Laboratory data

Al2P2O8(H2O)3 (AlPO-C hydrated (APC)) | measured | unit cell a = 19.352 Å, b = 9.727 Å, c = 9.762 Å
KAlGe3O8 (paracelsian type) | measured | unit cell a = 9.422 Å, b = 9.832 Å, c = 8.703 Å
Co2MnSi (Heusler) | measured | unit cell a = 5.645 Å
Hf5GaSb3 (hexagonal) | measured | unit cell a = 8.475 Å, c = 5.719 Å